According to lab measurements, Eu3O4 (Eu2+ site, above Néel temperature, against Eu2O3, for Eu) has an isomer shift of -12 mm/s.
According to lab measurements, Fe3B (powder, tetragonal, against alpha-Fe; site 2 (25.6 T); component in ball-milled powder mixture, for Fe, 298 K) has an isomer shift of 0.06 mm/s.
In the laboratory, AgI (relative to ZnTe, 129I centre shift, for I) shows an isomer shift of -0.22 mm/s.
In the laboratory, FeSi2 (amorphous, relative to alpha-Fe at room temperature, for Fe, 300 K) shows an isomer shift of 0.18 mm/s.
In the laboratory, FePO4(H2O)2 (strengite, Fe3+, second sample, doublet of 65% area, relative to room-temperature alpha-Fe, for Fe) shows an isomer shift of 0.42 mm/s.
According to lab measurements, Dy(Fe0.7Co0.3)2 (Fd-3m, C15 Laves, relative to Fe metal at 300 K, average, for Fe, 4.2 K) has an isomer shift of 0.061 mm/s.
In the laboratory, FeSiF6(H2O)6 (relative to Fe metal, for Fe) shows an isomer shift of 1.4 mm/s.
According to lab measurements, SbBr3 (relative to BaSnO3 source, for Sb, 4.2 K) has an isomer shift of -14 mm/s.